AlF3(H2O) (Pm-3m, cubic, for Al-F) | experimental | bond length 1.805 Å